Laboratory data

Mg3Si2O5(OH)4 (clinochrysotile, synthetic) by measurement -> unit cell a = 5.32 Å, b = 9.25 Å
BeSiN2 (wurtzite type, 298 K) by measurement -> unit cell c = 4.674 Å
NbBr5 (monoclinic) by measurement -> unit cell a = 19.2 Å, b = 18.55 Å, c = 6.1 Å
CrO3 (orthorhombic) by measurement -> unit cell a = 5.749 Å